{"formula": "Zn (P63/mmc, hcp, 298 K)", "source": "experimental", "unit cell": "a = 2.67 Å, c = 4.95 Å"}
{"formula": "Pb(Sc0.5Ta0.5)O3 (Fm-3m, ordered perovskite, doubled superstructure cell, B-site ordered)", "source": "experimental", "unit cell": "a = 8.14 Å"}
{"formula": "Ti3GeC2 (312 MAX phase)", "source": "experimental", "unit cell": "a = 3.07 Å, c = 17.76 Å"}
{"formula": "AlN (P63mc, wurtzite, 298 K)", "source": "experimental", "unit cell": "c = 4.98 Å"}
{"formula": "VAl3 (tetragonal)", "source": "experimental", "unit cell": "c = 8.3 Å"}
{"formula": "Al10Fe2La (Al10Fe2Yb type)", "source": "experimental", "unit cell": "a = 9.05 Å, b = 10.25 Å, c = 9.12 Å"}
{"formula": "MnZrF6 (ordered ReO3 type, cubic, 298 K)", "source": "experimental", "unit cell": "a = 8.16 Å"}
{"formula": "W5Ge3 (I4/mcm, Cr5B3 type, synthesised at high pressure)", "source": "experimental", "unit cell": "a = 6.25 Å, c = 11.72 Å"}